Laboratory data

Tb6Mn23H23 was studied experimentally, and its unit cell equals a = 13.017 Å. K2CO3 (P63/mmc, α, 823 K) was studied experimentally, and its unit cell equals a = 5.7 Å, c = 7.31 Å. Fe3O4 (Fd-3m, spinel) was studied experimentally, and its unit cell equals a = 8.389 Å. As measured, RhSe2 (Pa-3, powder, pyrite, 66.7 at.% Se) is found to have a unit cell of a = 6.002 Å. Cu2Se (orthorhombic, 293 K) was studied experimentally, and its unit cell equals a = 4.137 Å, b = 7.022 Å, c = 20.39 Å. ZrP2 was studied experimentally, and its unit cell equals a = 6.494 Å, b = 3.513 Å, c = 8.744 Å. MnAs (P63/mmc, NiAs type, 293 K) was studied experimentally, and its unit cell equals a = 3.71 Å, c = 5.691 Å. As measured, Pb2SiO4 is found to have a unit cell of a = 22.2 Å, b = 15.36 Å, c = 6.42 Å. As measured, Pb7.00Fe2.33Sb12.44S28 (jamesonite, monoclinic solid solution) is found to have a unit cell of a = 15.78 Å, b = 18.92 Å, c = 4.02 Å. As measured, Ag0.895As0.105 (P63/mmc, epsilon, hcp Mg (A3) type, approximate composition, about 10.5 at.% As) is found to have a unit cell of a = 2.897 Å, c = 4.731 Å. Ni(H2O)6SiF6 (J6_1 type) was studied experimentally, and its unit cell equals a = 9.27 Å, c = 9.52 Å. MgCl2(H2O)6 (bischofite) was studied experimentally, and its unit cell equals a = 9.871 Å, b = 7.113 Å, c = 6.079 Å. As measured, LuVO3 (orthorhombic) is found to have a unit cell of a = 5.214 Å, b = 5.561 Å, c = 7.53 Å. NH4Al(SO4)2(H2O)12 (cubic (ammonia alum)) was studied experimentally, and its unit cell equals a = 12.24 Å. Sm0.80Yb0.20S was studied experimentally, and its unit cell equals a = 5.906 Å. Te (hexagonal, 298 K) was studied experimentally, and its unit cell equals a = 4.46 Å, c = 5.93 Å. Ca3Al2O5Fe2P2 (I4/mmm, 32522 type) was studied experimentally, and its unit cell equals a = 3.715 Å, c = 25.236 Å. CuMn0.98Al0.02O2 (powder, crednerite) was studied experimentally, and its unit cell equals a = 5.543 Å. CuMnO2 (crednerite) was studied experimentally, and its unit cell equals c = 5.899 Å. As measured, Mg3Si2O5(OH)4 (P63cm, ortho-antigorite (6-layer), orthohexagonal cell) is found to have a unit cell of b = 9.22 Å. CsCeSiSe4 (orthorhombic) was studied experimentally, and its unit cell equals a = 6.676 Å, b = 7.053 Å, c = 18.41 Å. As measured, YSe (Fm-3m, rock-salt) is found to have a unit cell of a = 5.71 Å. As measured, PdP2 (PdP2 type, 298 K) is found to have a unit cell of a = 6.779 Å. As measured, SmB66 (Fm-3c, YB66 type, single-phase sample) is found to have a unit cell of a = 23.474 Å. As measured, TlSbTe2 (R-3m, CsCl2I type) is found to have a unit cell of a = 4.425 Å, c = 23.302 Å. As measured, Fe4N (Pm-3m, Fe4N type) is found to have a unit cell of a = 3.79 Å. TbI3 (R-3, BiI3 type) was studied experimentally, and its unit cell equals a = 7.526 Å, c = 20.838 Å. Co1.5Mg0.5TiO4 (Fd-3m, spinel) was studied experimentally, and its unit cell equals a = 8.447 Å. CeO1.812 (rhombohedral, hexagonal axes) was studied experimentally, and its unit cell equals a = 3.89 Å, c = 9.538 Å. As measured, Cu2GeSe3 is found to have a unit cell of a = 5.55 Å. BPO4 (quartz type) was studied experimentally, and its unit cell equals a = 4.47 Å, c = 9.926 Å. Al0.6V8O20(H2O)9 (bariandite) was studied experimentally, and its unit cell equals a = 11.7 Å, b = 3.63 Å, c = 29.06 Å.